Values from experiment

Experiments find that Al2O3 (ceramic, density 3.8 g/cm3, approximate, 2073 K) has a thermal conductivity of 7.4 W/(m K).
Experiment gives SiO2 (amorphous, fused quartz, 80 K) a thermal conductivity of 0.58 W/(m K).
Experiments find that SiO2 (amorphous, film, 400 nm film, interface resistance separated) has a thermal conductivity of 1.59 W/(m K).
Experiment gives Pt0.899Ir0.101 (approximate, composition converted from wt%, 273 K) a thermal conductivity of 31 W/(m K).
Experiments find that Ni (99.8% pure, 300 K) has a thermal conductivity of 91 W/(m K).
Experiment gives Li (400 K) a thermal conductivity of 80.4 W/(m K).
Experiments find that Cu0.656Zn0.344 (273.2 K) has a thermal conductivity of 113 W/(m K).
Experiment gives Pt (Fm-3m, 500 K) a thermal conductivity of 70 W/(m K).
Experiments find that Al2O3 (R-3c, sapphire, 600 K) has a thermal conductivity of 18.9 W/(m K).
Experiments find that ZrO2 (ceramic, tetragonal, 1273 K) has a thermal conductivity of 2 W/(m K).
Experiment gives Cu0.686Zn0.314 (273 K) a thermal conductivity of 110 W/(m K).
Experiment gives Sn (I41/amd, β (white tin), tetragonal, 233 K) a thermal conductivity of 65.32 W/(m K).
Experiments find that Al2O3 (773 K) has a thermal conductivity of 10.9 W/(m K).
Experiment gives LaS (approximate, 450 K) a thermal conductivity of 29.9 W/(m K).
Experiment gives Cr3C2 (orthorhombic) a thermal conductivity of 18.8 W/(m K).
Experiment gives SiC (ceramic, 773 K) a thermal conductivity of 65 W/(m K).